## NdBaCoFeO5 (double perovskite, oxygen content 5+delta)
Measured results
linear thermal expansion coefficient: 19.5 10⁻⁶/K